composition & method & Debye temperature [K] \\
\hline
NaClO3 (cubic, Hill average of room-temperature constants, elastic, 298 K) & experiment & 319.7 \\
Al (calorimetric) & experiment & 398 \\
EuBa2Fe0.03Cu2.97O7 (powder, 57Fe on copper sites only, from recoil-free fraction, in the basal plane) & experiment & 340 \\
K0.9Mo6O17 (purple bronze, calorimetric) & experiment & 320 \\
KCoF3 (Pm-3m, cubic perovskite, from Hill-average sound velocities, elastic, 298 K) & experiment & 439 \\
Ba (0 K) & experiment & 110.5 \\
La0.75Fe3CoSb12 (Im-3, skutterudite, over 95% dense, elastic, 298 K) & experiment & 308 \\
CaF2 (from elastic constants at ordinary temperatures, elastic) & experiment & 510 \\
CaTiO3 & experiment & 750 \\
Fe (effective value at T near half the Debye temperature, calorimetric) & experiment & 460 \\
CsC8 (from in-plane resistivity, approximate Bloch-Gruneisen behaviour, in the basal plane, resistivity) & experiment & 296 \\
AgI (elastic, 298 K) & experiment & 91 \\